Measured properties

Experiment gives NaCl (halite, 298 K) a density of 2.2 g/cm³. Experiment gives Cu0.70TiS2 (R-3m, AgCrSe2 (h.t.) type) a density of 4 g/cm³. Experiments find that Al2S3 (β, disordered-vacancy wurtzite type) has a density of 2.5 g/cm³. Experiments find that Fe2O3 (R-3c, hematite, specific gravity, rounded to integer) has a density of 5 g/cm³.